K2CuC60 (onset, assumed composition, Cu2+ starting salt) by measurement -> superconducting temperature 14 K
Mo0.5V0.5 by measurement -> superconducting temperature 0.11 K
In3.4Mo15Se19 by measurement -> superconducting temperature 1.8 K
EuFe2(As0.85P0.15)2 by measurement -> superconducting temperature 25 K
CaAlSi (Fd-3m, cubic Laves, prepared under high pressure) by measurement -> superconducting temperature 2.6 K
CsBiC4 (β, stage 1) by measurement -> superconducting temperature 2.3 K
ZrV2 (Laves phase) by measurement -> superconducting temperature 8.5 K
YMo6Se8 (R-3, Chevrel phase, rhombohedral) by measurement -> superconducting temperature 6.2 K